| formula | refractive index, lab-measured |
|---|---|
| KAl3Si3O10(OH)2 (at 589 nm, muscovite, mean of the principal indices) | 1.6 |
| W (at 58.4 nm) | 0.66 |